{"formula": "Zn0.84Mg0.16SO4(H2O)4 (boyleite)", "source": "measured", "density [g/cm³]": 2.41}
{"formula": "Na8Pb2(Si2Se6)2 (monoclinic, calculated from X-ray cell)", "source": "measured", "density [g/cm³]": 4.19}
{"formula": "LiBr (Fm-3m, NaCl structure, 295 K)", "source": "measured", "density [g/cm³]": 3.4703}
{"formula": "K3Sb (hexagonal, X-ray density)", "source": "measured", "density [g/cm³]": 2.36}